[experimental] MgSO4: melting point = 1130 °C
[experimental] SiO2 (high cristobalite, cubic): melting point = 1723 °C
[experimental] BaCoF4: melting point = 855 °C
[experimental] Ga2O3 (C2/m, β, approximate): melting point = 1800 °C
[experimental] FeSb2 (Pnnm, marcasite, incongruent, peritectic): melting point = 750 °C
[experimental] SrCl2(H2O)6: melting point = 61 °C
[experimental] Se (P3121, trigonal (metallic form)): melting point = 217.4 °C
[experimental] Na2SiO3(H2O)9 (melts in its water of crystallisation): melting point = 48 °C
[experimental] ZnSO4(H2O)7: melting point = 40 °C
[experimental] Pb (Fm-3m, fcc): melting point = 327.4 °C
[experimental] Zn2SiO4 (R-3, willemite, congruent): melting point = 1512 °C
[experimental] Zn (approximate value): melting point = 418 °C
[experimental] Cr5B3 (tetragonal): melting point = 1960 °C
[experimental] PbO (massicot): melting point = 897 °C
[experimental] CuFeS2: melting point = 875 °C
[experimental] TaC (face-centred cubic): melting point = 3983 °C